Reported measurements

[measured] Ti (P63/mmc, hcp, heat of atomization, approximate, 298 K): cohesive energy = 112.7 kcal/mol
[measured] Cu (heat of sublimation at 0 K, 0 K): cohesive energy = 81.2 kcal/mol
[measured] Pt (enthalpy of atomization at 298 K, 298 K): cohesive energy = 135.2 kcal/mol
[measured] Pb (Fm-3m, fcc, heat of sublimation): cohesive energy = 46.8 kcal/mol
[measured] GaN (four-coordinate structure): cohesive energy = 206 kcal/mol
[measured] Ag (internal heat of sublimation, 298 K): cohesive energy = 68.5 kcal/mol
[measured] Na (enthalpy of atomisation at 298 K, 298.15 K): cohesive energy = 25.755 kcal/mol
[measured] Ge (diamond, heat of sublimation): cohesive energy = 87.5 kcal/mol
[measured] Re (P63/mmc, hcp, latent heat of sublimation): cohesive energy = 189 kcal/mol
[measured] CaI2: cohesive energy = 224.7 kcal/mol
[measured] Na (heat of sublimation at room temperature, 298 K): cohesive energy = 25.9 kcal/mol
[measured] Kr (solid, heat of atomization of the solid at its melting point): cohesive energy = 2.55 kcal/mol
[measured] Rb (sublimation enthalpy at 298 K, 298 K): cohesive energy = 19.5 kcal/mol
[measured] Li2O (atomization enthalpy at 298.15 K, 298.15 K): cohesive energy = 278.83 kcal/mol
[measured] Si (cubic, heat of sublimation): cohesive energy = 108.4 kcal/mol
[measured] MgCl2 (0 K): cohesive energy = 245.69 kcal/mol